By experiment, one obtains for Sr2FeWO6 (double perovskite) a Néel temperature of 37 K.
Measurements on CePd2Si2 (tetragonal, CeCu2Si2 structure) yield a Néel temperature of 10 K.